Measured properties

Q: What thermal conductivity has been measured for Li4SiO4 (773 K)?
A: 2.4 W/(m K).

Task: give the experimental result for Ag (Fm-3m, fcc, 273 K).
Answer: thermal conductivity 435 W/(m K)

Task: give the experimental result for Cu0.7Zn0.3 (80 K).
Answer: thermal conductivity 65 W/(m K)

Q: What thermal conductivity has been measured for HgI2 (α (red, tetragonal), along a, 300 K)?
A: 0.408 W/(m K).

Q: What thermal conductivity has been measured for Rh (293 K)?
A: 150 W/(m K).

Task: give the experimental result for MgO (ceramic, 2073 K).
Answer: thermal conductivity 9.2 W/(m K)

Q: What thermal conductivity has been measured for SiO2 (amorphous, quartz glass)?
A: 1.7 W/(m K).

Q: What thermal conductivity has been measured for AlN (ceramic, commercial substrate, grade B)?
A: 130 W/(m K).

Task: give the experimental result for Si (film, n-type polysilicon, sheet resistance 25 ohm, 300 K).
Answer: thermal conductivity 29 W/(m K)

Q: What thermal conductivity has been measured for Ca4Gd(BO3)3O (undoped)?
A: 2 W/(m K).

Q: What thermal conductivity has been measured for La (from smoothed fit to data, 298 K)?
A: 13.393 W/(m K).

Q: What thermal conductivity has been measured for ThO2 (Fm-3m, fluorite, 673 K)?
A: 6 W/(m K).